Reported measurements

| composition | work function [eV], measured |
|---|---|
| Nb | 4.01 |
| W ((321) face, annealed tip) | 4.56 |
| TbB6 (thermionic constant term) | 3.26 |
| Ge | 4.83 |
| Pb (film, polycrystalline) | 4.25 |
| W ((110) face, measured with Ca atomic beam, hot surface) | 5.45 |
| LaB6 ((100) face, read from a figure, 298 K) | 2.4 |
| Cr ((100) face) | 4.46 |
| Lu2O3 (apparent (Richardson) work function) | 2.3 |
| Se (clean surface in vacuum) | 5.9 |
| NdS (1500 K) | 3.69 |
| Tl (hcp) | 3.7 |